Values from experiment

compound & method & thermal conductivity [W/(m K)] \\
\hline
Sm2Zr2O7 (ceramic, pyrochlore, approximate value, 973 K) & experiment & 1.5 \\
GdVO4 (1% Nd-doped, along c) & experiment & 11.7 \\
Al (commercial-purity 1060 aluminium) & experiment & 217.3 \\
SiC & experiment & 280 \\
ZrC0.756 (293 K) & experiment & 11 \\
Si (1200 K) & experiment & 25.7 \\
Al (99.5% pure, 373 K) & experiment & 218 \\
Ho (along a, 298 K) & experiment & 13.6 \\
RbCl (sample pressed at 8000 atm, 273 K) & experiment & 2.1 \\
Al (99.99% purity, 273 K) & experiment & 239 \\
Co0.88Ir0.12Sb3 (skutterudite, approximate, total, nearly temperature independent, 500 K) & experiment & 3 \\
BeO (ceramic, 3-7% porosity, 293 K) & experiment & 209.3 \\
Sr8Ga16Ge30 (type I clathrate, lattice part, 10 K) & experiment & 1.1 \\
Al2O3 (ceramic, 99% alumina, typical grade, 300 to 600 K) & experiment & 24 \\
SiC & experiment & 283 \\
SiN1.1 (amorphous, film, low-stress LPCVD nitride, microscale sample) & experiment & 3.2 \\
BaB2O4 (β, in the basal plane) & experiment & 1.2 \\
Ba (bcc, 298 K) & experiment & 19 \\
TiB2 (ceramic, hot pressed) & experiment & 75 \\
CdGeAs2 (I-42d, chalcopyrite) & experiment & 4 \\
TaC (fcc) & experiment & 22.19 \\
AgCl (295 K) & experiment & 1.09 \\
Mo (Im-3m, bcc, 300 K) & experiment & 138 \\
Ca0.076Zr0.924O1.924 (ceramic, 800 K) & experiment & 1.8 \\